Reported measurements

According to lab measurements, Er1.181Fe4B4 (298 K) has a unit cell of a = 6.97 Å. According to lab measurements, Co (Fm-3m, β, fcc, 740 K) has a unit cell of a = 3.56 Å. In the laboratory, Gd3C (Fe4N type) shows a unit cell of a = 5.126 Å. According to lab measurements, SrCoO3 (Pm-3m, cubic perovskite, high-pressure synthesis) has a unit cell of a = 3.829 Å. According to lab measurements, AlO(OH) (diaspore) has a unit cell of a = 4.42 Å, b = 9.4 Å, c = 2.84 Å. In the laboratory, Ca5(PO4)3OH (hydroxyapatite) shows a unit cell of a = 9.422 Å, c = 6.883 Å. According to lab measurements, YNi3 (hexagonal) has a unit cell of a = 4.977 Å, c = 24.44 Å. In the laboratory, LiNi0.8Co0.1Mn0.1O2 (R-3m, powder, α-NaFeO2 type, 103% Li added in synthesis) shows a unit cell of a = 2.873 Å, c = 14.2 Å. In the laboratory, Na3MgCO3PO4 (bradleyite) shows a unit cell of a = 8.85 Å, b = 6.63 Å, c = 5.16 Å. In the laboratory, K3TaOF6 (powder, cubic) shows a unit cell of a = 8.87 Å. In the laboratory, NaCe(WO4)2 (I41/a, H0_4 type) shows a unit cell of a = 5.33 Å, c = 11.61 Å. In the laboratory, NH4Br (CsCl type, form stable from -40 to 138 C) shows a unit cell of a = 4.05 Å.